For Mo₃Re, the band gap is zero.

The band gap of Mo₆S₆Br₂ is 0 eV, as it is metallic.